Laboratory data

Pb3(VO4)2 (298 K) by measurement -> standard entropy 354 J/(mol K)
Mn3O4 (tetragonal, 298 K) by measurement -> standard entropy 154 J/(mol K)